Reported measurements

By experiment, one obtains for MnS (amorphous, precipitated, pink, 298 K) a formation enthalpy of -51 kcal/mol.
Measurements on SnTe yield a formation enthalpy of -15 kcal/mol.
By experiment, one obtains for Cr7C3 (298 K) a formation enthalpy of -49 kcal/mol.
Measurements on PrO2 (fluorite, 298 K) yield a formation enthalpy of -240 kcal/mol.
By experiment, one obtains for ZrB1.993 (298 K) a formation enthalpy of -78 kcal/mol.
By experiment, one obtains for HoI3 (β, 298 K) a formation enthalpy of -142 kcal/mol.
By experiment, one obtains for Rb2Si2O5 (298 K) a formation enthalpy of -588 kcal/mol.
Measurements on BiO (298 K) yield a formation enthalpy of -50 kcal/mol.